CoFe2O4 (Fd-3m, inverse spinel, 298 K) was studied experimentally, and its density equals 5.29 g/cm³. Ba(Mn0.5Re0.5)O3 (perovskite-type) was studied experimentally, and its density equals 7.422 g/cm³. As measured, Mg3Si4O10(OH)2 (talc, filler, printed as specific gravity) is found to have a density of 2.75 g/cm³. As measured, Na2Mg(CO3)2 (eitelite) is found to have a density of 2.737 g/cm³. BaMgFe6O11 (R-3m, Y-type hexagonal ferrite) was studied experimentally, and its density equals 5.12 g/cm³. As measured, Te (trigonal, 298 K) is found to have a density of 6.25 g/cm³. C (diamond, natural diamond) was studied experimentally, and its density equals 3.5 g/cm³. As measured, Ba5(OsO5)3Cl (P63cm, apatite) is found to have a density of 6.29 g/cm³. As measured, FeS2 (Pa-3, pyrite, specific gravity of mineral) is found to have a density of 5 g/cm³. As measured, Be3Al2Si6O18 (beryl, minimum alkali content) is found to have a density of 2.66 g/cm³. RhGe (Pnma, orthorhombic) was studied experimentally, and its density equals 9.7 g/cm³. As measured, Na5P3O10(H2O)6 is found to have a density of 2.12 g/cm³.